Values from experiment

formula, source, birefringence
"CaSO4 (at 589 nm, anhydrite, natural mineral, gamma minus alpha)", experimental, 0.044
"Ca5(SiO4)2CO3 (at 589 nm, spurrite, biaxial, gamma minus alpha)", experimental, 0.04
"Al2SiO4F2 (at 589 nm, topaz)", experimental, 0.008